Q: What melting point has been measured for Ce3S4 (approximate)?
A: 2000 °C.

Q: What melting point has been measured for CaF2?
A: 1425 °C.

Task: give the experimental result for RbH3(SeO3)2.
Answer: melting point 57.1 °C

Task: give the experimental result for MoSi2 (approximate).
Answer: melting point 2030 °C

Task: give the experimental result for Cl2O (solid).
Answer: melting point -120.6 °C

Task: give the experimental result for Tl (Im-3m, β bcc).
Answer: melting point 303 °C

Q: What melting point has been measured for Pm?
A: 1027 °C.

Q: What melting point has been measured for NbBr5?
A: 254 °C.

Q: What melting point has been measured for P4S3 (orthorhombic)?
A: 173 °C.

Task: give the experimental result for UO2(NO3)2(H2O)6.
Answer: melting point 60 °C

Task: give the experimental result for K1.46Sn3.09Bi7.45Se15.
Answer: melting point 662 °C

Task: give the experimental result for K2Ti2O5.
Answer: melting point 980 °C

Q: What melting point has been measured for AgI?
A: 555.5 °C.

Task: give the experimental result for NiSb (P63/mmc, NiAs type).
Answer: melting point 1158 °C

Q: What melting point has been measured for SrYb2S4 (orthorhombic)?
A: 1856 °C.

Q: What melting point has been measured for KCu4I5 (incongruent)?
A: 332 °C.